| composition | thermal conductivity [W/(m K)], measured |
|---|---|
| Se (hexagonal) | 2.9 |
| SiO2 (quartz, in the basal plane, 343 K) | 5.4 |
| Sr8Ga16Ge30 (type I clathrate, 298 K) | 0.9 |
| La2(Zr0.7Ce0.3)2O7 (ceramic, sol-gel sample, corrected to full density, heat capacity from Neumann-Kopp rule, 973 K) | 0.84 |
| HgI2 (along [100], 298 K) | 0.408 |
| Fe3O4 (298 K) | 7 |
| CaMg(CO3)2 (R-3, dolomite, in the basal plane, 298 K) | 4.7 |
| Ti | 23.86 |
| Cu0.169Ni0.831 (293 K) | 25.586 |
| AlN (P63mc, wurtzite, 298 K) | 270 |
| Al2O3 (R-3c, ceramic, α (corundum), about 99% pure, 573 K) | 16.3 |
| MgAl2O4 (Fd-3m, spinel, 0% porosity, 673 K) | 10 |
| Al2O3 (R-3c, ceramic, α, corundum, guideline value, technical ceramic, 293 K) | 30 |
| Hf (polycrystal, hexagonal, 298 K) | 22.6 |
| Mg (573 K) | 157.5 |
| Ru (polycrystal, 600 K) | 105 |
| Be3Al2Si6O18 (P6/mcc, beryl, along c, 298 K) | 9.4 |
| Al2O3 (corundum (α), 1273 K) | 5.8 |
| Ti | 17.6 |
| BaTiO3 (400 K) | 3.01 |
| Zn (commercial zinc, about 0.1% Pb) | 111 |
| Mo (bcc) | 146.44 |
| Pt0.442Rh0.558 (600 K) | 58.8 |
| Ni (from heat flux at 100 K/cm gradient) | 91 |
| Nb (99.90% purity, 473 K) | 56.5 |
| (SnS)1.2(TiS2)2 (lattice part, in the basal plane, 670 K) | 0.9 |
| C (Fd-3m, diamond, type IIa, 300 K) | 2300 |
| Pb0.99In0.01Te (film, 3e+18 carriers per cm³, n-type, polycrystalline film on polyimide, 300 K) | 1.5 |
| KCl (273 K) | 6.95 |
| C (diamond, isotopically enriched, 99.9% 12C, 298 K) | 3320 |
| Al2O3 (ceramic, 99.98% alumina, specific gravity 3.95) | 37 |
| PrB6 (Pm-3m, CaB6 type) | 41 |